Measurements on FeCr2O4 (chromite) yield a unit cell of a = 8.361 Å.